Ca4Si2O7(OH)2 (rustumite) by measurement -> unit cell a = 7.62 Å, b = 18.55 Å, c = 15.51 Å